Experimental results

(HAl)0.5(UO2)2(AsO4)2(H2O)10 (arsenuranospathite III) was studied experimentally, and its density equals 3.2 g/cm³.

FeCl3 (298 K) was studied experimentally, and its density equals 2.898 g/cm³.

SrAl3(AsO4)(SO4)(OH)6 (R-3m, kemmlitzite, from X-ray cell) was studied experimentally, and its density equals 3.57 g/cm³.

V2AlC (211 MAX phase) was studied experimentally, and its density equals 4.8 g/cm³.

As measured, FeS2 (pyrite, specific gravity, approximate, natural mineral) is found to have a density of 5 g/cm³.

CoP (rhombic) was studied experimentally, and its density equals 6.24 g/cm³.

Ca(UO2)2(SiO3OH)2(H2O)5 (beta-uranophane) was studied experimentally, and its density equals 3.98 g/cm³.

YbB6 (X-ray density, nominal MB6) was studied experimentally, and its density equals 5.538 g/cm³.

As measured, K3Hg11 (Immm, α-La3Al11 type, X-ray density from lattice parameters) is found to have a density of 10.13 g/cm³.

EuBa2HfO5.5 (Fm-3m) was studied experimentally, and its density equals 7.908 g/cm³.

As measured, NH4BF4 (Pnma, orthorhombic) is found to have a density of 1.851 g/cm³.

YPO4 was studied experimentally, and its density equals 4.25 g/cm³.

As measured, CoCl2 (given as relative density) is found to have a density of 3.356 g/cm³.

Mg6Fe(CO3)(OH)13(H2O)4 (P63/mmc, brugnatellite) was studied experimentally, and its density equals 2.14 g/cm³.

As measured, Mg2B14 (Imma, powder, MgAlB14 type) is found to have a density of 2.59 g/cm³.

As measured, ZrN (Fm-3m, B1) is found to have a density of 7.32 g/cm³.

Tl2O3 (vacancy-containing, oxygen-deficient sample, 273 K) was studied experimentally, and its density equals 10.038 g/cm³.

As measured, Pb3SeO5 (orthorhombic, calculated from X-ray cell) is found to have a density of 7.98 g/cm³.

As measured, Bi (listed as specific gravity) is found to have a density of 9.747 g/cm³.

Pb5(AsO3)3Cl (P63, finnemanite, calculated from X-ray cell) was studied experimentally, and its density equals 7.55 g/cm³.

As measured, NaCl (given as relative density) is found to have a density of 2.2 g/cm³.

As measured, Sm (Sm type) is found to have a density of 7.54 g/cm³.

Sb (293 K) was studied experimentally, and its density equals 6.68 g/cm³.

As measured, Al2O3 (R-3c, corundum, approximate average specific gravity of gem material) is found to have a density of 4 g/cm³.

As measured, MnCr2O4 (Fd-3m, spinel) is found to have a density of 4.952 g/cm³.

TlI (Pm-3m, cubic, calculated from crystal structure) was studied experimentally, and its density equals 7.45 g/cm³.

Os2Si3 (Pbcn, orthorhombic, Ru2Si3 type) was studied experimentally, and its density equals 11.15 g/cm³.

As measured, Tl2SeO4 (Pnma, orthorhombic) is found to have a density of 6.88 g/cm³.

As measured, Ca5(PO4)3Cl (apatite, calculated from unit cell) is found to have a density of 3.18 g/cm³.

As measured, B(OH)3 (P-1, sassolite) is found to have a density of 1.498 g/cm³.

As measured, Fe2SiO4 (Pnma, fayalite) is found to have a density of 4.41 g/cm³.

TaB (Cmcm, CrB type) was studied experimentally, and its density equals 14.29 g/cm³.